Values from experiment

In the laboratory, NaBi(MoO4)2 (I41/a, scheelite type, polarised along [001], along [100]) shows a transverse speed of sound of 2.1 km/s. According to lab measurements, AgCl (Fm-3m, rock salt, Hill average of single-crystal constants, 293 K) has a transverse speed of sound of 1.194 km/s. According to lab measurements, K (polarized along [1-10], along [110], 190 K) has a transverse speed of sound of 0.68 km/s. In the laboratory, InSb (along [111], 293 K) shows a transverse speed of sound of 1.84 km/s.